Measured properties

CsN3 (I4/mcm, for Cs-N) was studied experimentally, and its bond length equals 3.28 Å. ZrSiO4 (I41/amd, zircon, four longer of eight Zr-O bonds, for Zr-O) was studied experimentally, and its bond length equals 2.29 Å. LiNbO3 (shorter Nb-O bonds, for Nb-O) was studied experimentally, and its bond length equals 1.89 Å. CaAl2Si2O8 (anorthite, mean of tetrahedron, site 0000, for Si-O) was studied experimentally, and its bond length equals 1.615 Å. As measured, CsCr3O8 (Pnma, Cr(VI)-O tetrahedral, average, for Cr-O) is found to have a bond length of 1.67 Å. As measured, K2PtCl6 (Fm-3m, K2PtCl6 type, for K-Cl) is found to have a bond length of 3.44 Å. KCl0.65Br0.35 (for K-Br, 80 K) was studied experimentally, and its bond length equals 3.195 Å. As measured, H2O (ice, approximate, hydrogen-bonded neighbours, for O-O) is found to have a bond length of 2.8 Å.